Experimental results

By experiment, one obtains for Na2Cr2O7 a melting point of 357 °C.
By experiment, one obtains for MgF2 a melting point of 1290 °C.
Measurements on UBe13 (approximate) yield a melting point of 2000 °C.
Measurements on MoC yield a melting point of 2527 °C.
Measurements on Cu2GeSe3 yield a melting point of 783 °C.
By experiment, one obtains for AgGaSiSe4 (congruent) a melting point of 774 °C.
Measurements on Cu2MnSnSe4 (tetragonal, congruent) yield a melting point of 725 °C.
By experiment, one obtains for Ag3SbS3 (pyrargite) a melting point of 473 °C.
Measurements on MgSiO3 (clinoenstatite) yield a melting point of 1554 °C.
By experiment, one obtains for RbMnF3 a melting point of 986 °C.
By experiment, one obtains for ScB12 a melting point of 2040 °C.
Measurements on Fe2Nb yield a melting point of 1626 °C.
By experiment, one obtains for Li (Im-3m, bcc) a melting point of 180.6 °C.
Measurements on SiCl4 yield a melting point of -67.8 °C.
Measurements on Zn2GeO4 (hexagonal) yield a melting point of 1490 °C.
By experiment, one obtains for Be a melting point of 1315 °C.